## Zr0.65Y0.6Pr0.1O2.35 (Fm-3m, cubic fluorite)
Experimental results
density: 5420 kg/m³

## ZnS (hexagonal, 298 K)
Experimental results
density: 3980 kg/m³

## UN
Experimental results
density: 14400 kg/m³

## C (Fd-3m, diamond)
Experimental results
density: 3510 kg/m³

## Ti (representative value)
Experimental results
density: 4510 kg/m³

## MgO (373 K)
Experimental results
density: 3570 kg/m³

## PbO (Pbcm, massicot, β)
Experimental results
density: 9520 kg/m³

## Cu2O (cuprite)
Experimental results
density: 6110 kg/m³

## KNbO3
Experimental results
density: 4630 kg/m³

## Lu (293 K)
Experimental results
density: 9870 kg/m³

## UO2 (1000 K)
Experimental results
density: 10700 kg/m³

## Al (273 K)
Experimental results
density: 2720 kg/m³

## Sn (293 K)
Experimental results
density: 7310 kg/m³

## Au (150 K)
Experimental results
density: 19400 kg/m³

## Na2SO3(H2O)7 (288 K)
Experimental results
density: 1540 kg/m³

## Cr (at STP)
Experimental results
density: 7200 kg/m³